| composition | melting point [°C], experimental |
|---|---|
| ErBa2Cu3O7 (incongruent (peritectic decomposition), in air, oxygen content nominal) | 980 |